Experiment gives Bi a density of 9.8 g/cm³.
Experiment gives K2GeTe4 (monoclinic, X-ray density from lattice parameters) a density of 4.2 g/cm³.
Experiment gives ZnO (300 K) a density of 5.7 g/cm³.
Experiment gives SiC (α) a density of 3.2 g/cm³.
Experiment gives Pb0.9895Tl0.0105 (296 K) a density of 11 g/cm³.
Experiments find that K2Mg(SO4)2(H2O)6 (schoenite) has a density of 2.1 g/cm³.
Experiment gives Co (initial density of shock-wave samples) a density of 8.8 g/cm³.
Experiment gives K4P2O7(H2O)3 a density of 2.3 g/cm³.
Experiment gives PbS (galena) a density of 7.6 g/cm³.
Experiments find that PbSe (Fm-3m, clausthalite, calculated from X-ray cell) has a density of 8.3 g/cm³.
Experiment gives TlAl(SO4)2(H2O)12 a density of 2.3 g/cm³.
Experiments find that Ca2Mn7Si10O28(OH)2(H2O)5 (P-1, inesite) has a density of 3 g/cm³.
Experiment gives S (291 K) a density of 2.1 g/cm³.
Experiments find that CaCO3 (R-3c, calcite, specific gravity, calculated from cell) has a density of 2.7 g/cm³.
Experiments find that Cu(NO3)2(H2O)3 (rhombic) has a density of 2.3 g/cm³.
Experiment gives Co (288 to 293 K) a density of 8.8 g/cm³.
Experiment gives ZnCO3 (R-3c, smithsonite) a density of 4.4 g/cm³.
Experiments find that CoSO3(H2O)6 has a density of 2 g/cm³.
Experiments find that ZnS (F-43m, sphalerite, given as specific gravity) has a density of 4 g/cm³.
Experiments find that Ca2Cu5Sb(AsO4)4(OH)6Cl(H2O)6 (C2/m, richelsdorfite, measured specific gravity) has a density of 3.2 g/cm³.
Experiment gives Fe2(SO4)3(H2O)11 (P-1, quenstedtite) a density of 2.1 g/cm³.
Experiment gives K3BP3O9(OH)3 (monoclinic, calculated from X-ray cell) a density of 2.5 g/cm³.
Experiment gives Ge2Bi2Te5 (trigonal, calculated from lattice parameters) a density of 7.2 g/cm³.
Experiments find that KAlSi2O6 (leucite, printed as specific gravity) has a density of 2.5 g/cm³.